Rb2ZrF6 (incongruent) was studied experimentally, and its melting point equals 590 °C.

BBr3 was studied experimentally, and its melting point equals -46.3 °C.